Experimental results

As measured, Er2Si3O3N4 (P-421m) is found to have a unit cell of a = 7.56 Å, c = 4.9 Å.

U (α, orthorhombic) was studied experimentally, and its unit cell equals a = 2.86 Å, c = 4.96 Å.

LaCuSO (P4/nmm, ZrCuSiAs type) was studied experimentally, and its unit cell equals a = 3.99 Å, c = 8.55 Å.

As measured, Co2C (Co2N type, orthorhombic) is found to have a unit cell of c = 4.37 Å.

YRu1.1Sn3.1 (face-centered-cubic phase III) was studied experimentally, and its unit cell equals a = 13.77 Å.

As measured, NiCoFeCrMn (Fm-3m, fcc) is found to have a unit cell of a = 3.61 Å.

HgBa2Ca4Cu5O12 (P4/mmm, Hg-1245, tetragonal) was studied experimentally, and its unit cell equals a = 3.85 Å, c = 22.14 Å.

K2NH(SO3)2 (monoclinic) was studied experimentally, and its unit cell equals a = 12.43 Å, b = 7.46 Å, c = 7.18 Å.

As measured, SiO2 (P41212, α-cristobalite, 303 K) is found to have a unit cell of a = 4.97 Å, c = 6.93 Å.

As measured, RbFeCl3 (P63/mmc, CsNiCl3 type) is found to have a unit cell of a = 7.06 Å, c = 6.02 Å.

As measured, Sr(La0.5Ta0.5)O3 (perovskite, (NH4)3FeF6 type) is found to have a unit cell of a = 8.27 Å.

As measured, PtSe2 (hexagonal) is found to have a unit cell of a = 3.73 Å, c = 5.07 Å.

As measured, Cu1.80Fe0.05S ((FCC)1, nominal composition, coexisting with (FCC)2 and monoclinic phases, 373 K) is found to have a unit cell of a = 5.59 Å.

As measured, NiO (Fm-3m, rock-salt, cubic phase, stated for above the Neel temperature) is found to have a unit cell of a = 4.18 Å.

Rb2O (Fm-3m, fluorite) was studied experimentally, and its unit cell equals a = 6.74 Å.

Ca5(PO4)3(OH) (apatite) was studied experimentally, and its unit cell equals a = 9.42 Å, c = 6.88 Å.